Measured properties

Experiments find that AuAl2 has a superconducting temperature of 0.16 K.

Experiment gives Al (fixed-point device reference value) a superconducting temperature of 1.2 K.

Experiment gives BaPt4Ge12 (Im-3, filled skutterudite) a superconducting temperature of 5.3 K.

Experiments find that Pd2.5Se has a superconducting temperature of 2.3 K.

Experiments find that Tc0.9981Cr0.0019 (hcp) has a superconducting temperature of 7.7 K.

Experiment gives Sr4Mg0.4Ti1.6O6Fe2As2 (onset) a superconducting temperature of 37 K.

Experiment gives Ga (film, thin film, value depends on deposition temperature) a superconducting temperature of 7.2 K.

Experiment gives SmO0.9F0.1FeAs (P4/nmm, ZrCuSiAs type, approximate) a superconducting temperature of 56 K.